- NdSb (Fm-3m, NaCl type): formation enthalpy (measured) -58.8 kcal/mol
- KCl: formation enthalpy (measured) -106 kcal/mol
- NH4SH: formation enthalpy (measured) -40 kcal/mol
- Ag2CrO4 (298 K): formation enthalpy (measured) -176.2 kcal/mol
- CdAs2 (298 K): formation enthalpy (measured) -4.2 kcal/mol
- KBr: formation enthalpy (measured) -97 kcal/mol
- Fe2(SO4)3 (298 K): formation enthalpy (measured) -617 kcal/mol
- KMg3AlSi3O10F2 (298 K): formation enthalpy (measured) -1526.8 kcal/mol